CsOs₂O₆ has no forbidden gap: it is a metal. How wide is the forbidden gap in CsCdTmTe₃? It's 2.01 eV.